Measured properties

Ga0.83In0.17P (donor, indirect-gap composition, for S) was studied experimentally, and its defect level below the conduction band equals 99 meV.
Si (double donor, neutral state (0/+), ground state, for oxygen thermal donor TDD2) was studied experimentally, and its defect level below the conduction band equals 66.8 meV.
In0.53Ga0.47As (donor, Ti3+/4+, for Ti) was studied experimentally, and its defect level below the conduction band equals 370 meV.
GaN (film, donor, thermal activation energy at donor concentration 2.3e17 cm-3, for Si) was studied experimentally, and its defect level below the conduction band equals 14 meV.
As measured, SiC (film, 3C (cubic), donor, isolated substitutional nitrogen, CVD film, for N) is found to have a defect level below the conduction band of 54 meV.
GaAs (cubic, donor, for Si, 298 K) was studied experimentally, and its defect level below the conduction band equals 6 meV.
ZnSe (donor, for Cl) was studied experimentally, and its defect level below the conduction band equals 26.9 meV.
Si (donor, second Se centre (Se'), thermal ionisation energy, for Se) was studied experimentally, and its defect level below the conduction band equals 200 meV.
As measured, Ge (substitutional donor, +/0, for Sb) is found to have a defect level below the conduction band of 10.3 meV.
As measured, SiC (P63mc, 6H, donor, hexagonal site, for N) is found to have a defect level below the conduction band of 85.5 meV.
Si (gold level near midgap, for Au) was studied experimentally, and its defect level below the conduction band equals 547 meV.
As measured, GaAs (donor on Ga site, ground state, for Ge) is found to have a defect level below the conduction band of 6.08 meV.
Ge (substitutional donor, for Te) was studied experimentally, and its defect level below the conduction band equals 300 meV.
As measured, ZnO (donor, activation energy, for H) is found to have a defect level below the conduction band of 35 meV.
GaAs (donor, for Ge) was studied experimentally, and its defect level below the conduction band equals 6.1 meV.
Ge (for Pt) was studied experimentally, and its defect level below the conduction band equals 200 meV.
As measured, GaAs (film, apparent thermal emission activation energy, Se-doped MOVPE layer, for EL2) is found to have a defect level below the conduction band of 830 meV.
ZnO (donor, Zn site, for Al) was studied experimentally, and its defect level below the conduction band equals 55 meV.
As measured, SiC (F-43m, 3C, donor, C site, for N) is found to have a defect level below the conduction band of 54.5 meV.
Si (double donor, singly ionised centre (+/2+), isolated, ground state 1s(A1), for Te) was studied experimentally, and its defect level below the conduction band equals 410.8 meV.
As measured, C (film, diamond, donor, ground state 1s(A1); measured transition energies plus effective-mass binding energies of excited p states, for P) is found to have a defect level below the conduction band of 604 meV.
Ga2O3 (C2/m, film, β, donor, donor density 6.5e16 cm-3, MBE film, for Ge) was studied experimentally, and its defect level below the conduction band equals 28 meV.
Ge (interstitial donor, for Li) was studied experimentally, and its defect level below the conduction band equals 9.89 meV.
As measured, CuGaSe2 (donor, for Se vacancy) is found to have a defect level below the conduction band of 80 meV.